{"formula": "Fe3O4 (approximate value, 298 K)", "source": "experimental", "hole mobility [cm²/(V s)]": 0.1}
{"formula": "GaP (300 K)", "source": "experimental", "hole mobility [cm²/(V s)]": 100}
{"formula": "CuGaSe2 (film, 5.5e+15 carriers per cm³, recrystallized with 60 mg AgBr vapour at 500 C, Hall, 298 K)", "source": "experimental", "hole mobility [cm²/(V s)]": 6.7}
{"formula": "Si (diamond, drift, 300 K)", "source": "experimental", "hole mobility [cm²/(V s)]": 450}